When Cr (low-temperature limit, calorimetric) is measured, the Debye temperature is 585 K. When Nd (from measurements near half the Debye temperature) is measured, the Debye temperature is 150 K. Researchers measured KI (Fm-3m, rock salt, from Hill average velocities, elastic, 300 K) and found that its Debye temperature is 129.1 K. When La2Te3 (I-43d, Th3P4 type, from lattice specific heat at 70 K, calorimetric, 70 K) is measured, the Debye temperature is 190 K. When CeB6 (derived from measured elastic constants, elastic, 298 K) is measured, the Debye temperature is 381 K. Researchers measured Mg (P63/mmc, hcp) and found that its Debye temperature is 405 K. When Co (elastic) is measured, the Debye temperature is 437 K. Researchers measured Ce (at T about half the Debye temperature, calorimetric) and found that its Debye temperature is 110 K.